{"formula": "Si (transverse strain along cube axis; derived from single-crystal elastic constants, along [100])", "source": "measured", "Poisson's ratio": 0.28}
{"formula": "B4C (ceramic, hot-pressed armor-grade)", "source": "measured", "Poisson's ratio": 0.17}